Measured properties

Measurements on NH4H2PO4 (151 K) yield a piezoelectric coefficient d36 of 90.1 pC/N.

By experiment, one obtains for Li2SO4(H2O)1 (monoclinic, 298 K) a piezoelectric coefficient d36 of 3.34 pC/N.

By experiment, one obtains for KH2PO4 (opposite sign convention) a piezoelectric coefficient d36 of -20.9 pC/N.

Measurements on NH4H2PO4 yield a piezoelectric coefficient d36 of 48.31 pC/N.

Measurements on NH4H2PO4 (Z cut 0 degrees, face shear) yield a piezoelectric coefficient d36 of 48 pC/N.